Experiment gives Nb (polycrystal, for C, 1203 to 2073 K) a diffusion prefactor D0 of 0.033 cm²/s.
Experiments find that Fe (bcc, for N) has a diffusion prefactor D0 of 0.0049 cm²/s.
Experiments find that Fe0.7Ni0.3 (polycrystal, chemical interdiffusion coefficient, for Ni, 1193 to 1573 K) has a diffusion prefactor D0 of 0.12 cm²/s.
Experiments find that Al (for Mg, 668 to 850 K) has a diffusion prefactor D0 of 0.12 cm²/s.